Experimental results

In the laboratory, Fe (along [111]) shows a shear modulus of 59.82 GPa.
According to lab measurements, Cu (approximate typical value) has a shear modulus of 44 GPa.
According to lab measurements, BaSO4 (barite, isotropic polycrystal average) has a shear modulus of 22.8 GPa.
According to lab measurements, Cu (approximate) has a shear modulus of 44 GPa.